formula	bond length (measured) [Å]
CoAs3 (Im-3, skutterudite, longer edge of anion ring, for As-As, 298 K)	2.56
AlCl3(H2O)6 (rhombohedral, mean, for Al-O)	1.87
Sr2NiTeO6 (distorted perovskite, for Ni-O)	2.031
NdPt4Ge12 (Im-3, filled skutterudite, for Pt-Ge)	2.4814
RbMnCl3(H2O)2 (β, O(II) site, for Mn-O)	2.228
MnO (Fm-3m, rock-salt, for Mn-O)	2.218
Na5Zr2F13 (average Zr-F, seven-coordinate Zr, for Zr-F)	2.06
NiS (for Ni-S)	2.394
Ag3AsS3 (proustite, for As-S)	2.25
Cs2Pt(CN)4Cl0.3 (for Pt-Pt)	2.86
Na2CaSi6O14 (mean over octahedral Si site, for Si-O, 298 K)	1.789
CaGa2 (P6/mmm, AlB2 type, for Ca-Ga)	3.3